Reported measurements

As measured, BN (hexagonal, graphite-like, within layers, for B-N) is found to have a bond length of 1.446 Å.